According to lab measurements, AlSb (zincblende, 300 K) has a linear thermal expansion coefficient of 3.7 10⁻⁶/K.
According to lab measurements, TiC (cubic) has a linear thermal expansion coefficient of 7 10⁻⁶/K.